Values from experiment

## Cu0.4Au0.6 (1123 K)
Experimental results
mean surface energy: 0.91 J/m²

## Sn (near the melting point)
Experimental results
mean surface energy: 0.68 J/m²

## Co (1627 K)
Experimental results
mean surface energy: 1.97 J/m²

## MgO (in vacuum or inert gas, 298 K)
Experimental results
mean surface energy: 1 J/m²

## Zn (653 K)
Experimental results
mean surface energy: 0.83 J/m²

## MgO (in inert atmosphere, average over orientations, 298 K)
Experimental results
mean surface energy: 1 J/m²

## Cu (crystal-vapor, generally at elevated temperature)
Experimental results
mean surface energy: 1.725 J/m²

## TiO2 (P42/mnm, rutile)
Experimental results
mean surface energy: 2.2 J/m²